[experimental] Mg (P63/mmc, hcp, Γ3+ mode, from force-constant fit to measured phonon data, 290 K): highest zone-centre phonon = 7.23 THz